Researchers measured Co2Si and found that its heat of fusion is 69.04 kJ/mol.

Researchers measured Cu2S (cubic) and found that its heat of fusion is 9.6 kJ/mol.

When ZnF2 (tetragonal) is measured, the heat of fusion is 41.8 kJ/mol.

Researchers measured BeAl2O4 (Pnma, chrysoberyl) and found that its heat of fusion is 170 kJ/mol.

When Sb (R-3m, A7) is measured, the heat of fusion is 20.41 kJ/mol.

Researchers measured RbOH and found that its heat of fusion is 8.9 kJ/mol.

When HBr (solid) is measured, the heat of fusion is 2.41 kJ/mol.

Researchers measured NaClO3 and found that its heat of fusion is 22.6 kJ/mol.

Researchers measured Sb (gray) and found that its heat of fusion is 19.79 kJ/mol.

Researchers measured CO (I) and found that its heat of fusion is 0.837 kJ/mol.

When Zr (oxide-contaminated sample) is measured, the heat of fusion is 14.8 kJ/mol.

When Zn is measured, the heat of fusion is 7.323 kJ/mol.